{"formula": "FeO (wustite)", "source": "experimental", "melting point [°C]": 1372}
{"formula": "KN3", "source": "experimental", "melting point [°C]": 354}
{"formula": "HgCl2 (approximate value)", "source": "experimental", "melting point [°C]": 280}
{"formula": "Sr3(AsO4)2", "source": "experimental", "melting point [°C]": 1637}
{"formula": "Li2ZnSnSe4 (monoclinic)", "source": "experimental", "melting point [°C]": 736}
{"formula": "SiO2 (cristobalite, cubic)", "source": "experimental", "melting point [°C]": 1710}
{"formula": "Ca2Mg0.73Al0.54Si1.73O7 (melilite, minimum melting point of solid solution)", "source": "experimental", "melting point [°C]": 1390}
{"formula": "Na3PO4", "source": "experimental", "melting point [°C]": 1583}
{"formula": "Te5F22O4 (I41/a)", "source": "experimental", "melting point [°C]": 76}
{"formula": "Bi5Tl3 (δ, congruent, liquidus maximum)", "source": "experimental", "melting point [°C]": 212}
{"formula": "UO2", "source": "experimental", "melting point [°C]": 2842}
{"formula": "CsBO2(H2O)4 (α, congruent)", "source": "experimental", "melting point [°C]": 83}
{"formula": "KOH(H2O)", "source": "experimental", "melting point [°C]": 143}
{"formula": "BaHCl (PbFCl type)", "source": "experimental", "melting point [°C]": 850}
{"formula": "SrF2", "source": "experimental", "melting point [°C]": 1473}
{"formula": "NbN (cubic)", "source": "experimental", "melting point [°C]": 2575}